Laboratory data

Rb2OsBr6 by measurement -> unit cell a = 10.39 Å
NH4ZrF5 (γ) by measurement -> unit cell a = 13.57 Å, b = 7.9 Å, c = 7.99 Å
Al6Mn (Al6Mn type) by measurement -> unit cell a = 7.55 Å, b = 6.5 Å, c = 8.87 Å
PrNiGa2 (NdNiGa2 type) by measurement -> unit cell a = 4.2 Å, b = 17.59 Å, c = 4.15 Å
CeSi2 (I41/amd, ThSi2 type, along a) by measurement -> unit cell a = 4.192 Å
Na2CO3(H2O)10 (soda (natron)) by measurement -> unit cell a = 12.76 Å, b = 9.01 Å, c = 13.47 Å
Na5Lu9F32 (orthorhombic) by measurement -> unit cell a = 5.463 Å, b = 38.63 Å, c = 7.725 Å
Li2Te (Fm-3m, antifluorite) by measurement -> unit cell a = 6.517 Å
BaZnO2 (P3121, hexagonal, distorted low-quartz type) by measurement -> unit cell c = 6.707 Å
Ca(VO)Si4O10(H2O)4 (cavansite, before dehydration, Pcmn setting) by measurement -> unit cell a = 9.792 Å, b = 13.644 Å, c = 9.624 Å
Zr(Cr0.15Fe0.85)2 (Fd-3m, powder, C15, as-cast) by measurement -> unit cell a = 7.081 Å
NH4CN (P42/mcm, tetragonal, 308 K) by measurement -> unit cell a = 4.16 Å, c = 7.64 Å